Measured properties

- Sc2Cl2C (P-3m1, 1T, for Sc-Cl): bond length (experimental) 2.6 Å
- FeCl2 (CdX2 type (layered), for Fe-Cl): bond length (experimental) 2.5 Å
- NH4Ag(SCN)2 (P21/c, within SCN ion, for S-C): bond length (experimental) 1.7 Å
- Mg3Al2Si4O12 (pyrope garnet, mean of MgO8 polyhedron, for Mg-O): bond length (experimental) 2.3 Å
- TlMnF4 (long equatorial bond, Jahn-Teller elongated, for Mn-F): bond length (experimental) 2.1 Å
- Ir3Ge7 (Ir3Ge7 type, cI40, for Ir-Ir): bond length (experimental) 2.8 Å
- BeO (four-coordinate metal, for Be-O): bond length (experimental) 1.6 Å
- Co2SiO4 (Pnma, olivine, mean over both octahedral metal sites, for Co-O, 297 K): bond length (experimental) 2.1 Å
- CoBr2 (P-3m1, CdI2 type, for Co-Br): bond length (experimental) 2.6 Å
- HfAl3 (I4/mmm, D0_23, for Hf-Al): bond length (experimental) 2.8 Å
- Mn3Al2Si3O12 (Ia-3d, garnet, X site, longer of two sets of four, for Mn-O): bond length (experimental) 2.4 Å
- KSb (P21/c, LiAs type, monoclinic, longer of two chain distances, for Sb-Sb): bond length (experimental) 2.9 Å